Reported measurements

composition & method & diffusion prefactor D0 [cm²/s] \\
\hline
GaAs (for Cr, 1073 to 1373 K) & experiment & 0.0079 \\